Experimental results

SrVO3 (film, perovskite, epitaxial on (100)LaAlO3, grown by PLD, 77 K) | lab-measured | resistivity 3 μΩ cm